Values from experiment

PuO2 (973 K) | measured | thermal conductivity 2.72 W/(m K)
SiC (sublimed, 3.186 g/cm3, 373 K) | measured | thermal conductivity 110 W/(m K)
C (diamond) | measured | thermal conductivity 2290 W/(m K)
NaF (sample pressed at 8000 atm, 83 K) | measured | thermal conductivity 51.9 W/(m K)